composition, source, unit cell
"Ba8Al16Ge30 (Pm-3n, Na8Si46-type clathrate)", measured, a = 10.835 Å